Values from experiment

## SrO (film, thin epitaxial interfacial layer)
Measured results
static permittivity: 13

## BN (ceramic, at 1 MHz)
Measured results
static permittivity: 4

## Al2O3 (ceramic, 99.7% Al2O3 substrate, at 10 GHz, 298 K)
Measured results
static permittivity: 9.5

## Al2O3 (ceramic, at 300 GHz, partly sample-dependent)
Measured results
static permittivity: 9.9

## ZrO2 (film, approximate, gate dielectric)
Measured results
static permittivity: 25

## Ba3Ni0.6Zn0.4Nb2O9 (ceramic, microwave frequency, Pechini method)
Measured results
static permittivity: 36

## NaNbO3 (at 1 kHz, 298 K)
Measured results
static permittivity: 260

## HfO2 (approximate value)
Measured results
static permittivity: 23

## Na2Mg(SO4)2(H2O)4 (astrakhanite)
Measured results
static permittivity: 6.5

## SrCl2(H2O)6 (P321)
Measured results
static permittivity: 8.5

## BaTi0.3Ga0.35Nb0.35O3 (ceramic, at 5.5 GHz)
Measured results
static permittivity: 47

## ZrO2
Measured results
static permittivity: 25

## NH4H2PO4 (45 degree Z-cut, approximate, along c, 298 K)
Measured results
static permittivity: 15

## Mg2Al4Si5O18 (cordierite, at 1 MHz, 298 K)
Measured results
static permittivity: 4.9

## NaCl
Measured results
static permittivity: 6.3

## Pb(Ti0.46Zr0.54)O3 (ceramic, perovskite, rhombohedral, clamped (constant strain), poled, along perpendicular to poling)
Measured results
static permittivity: 504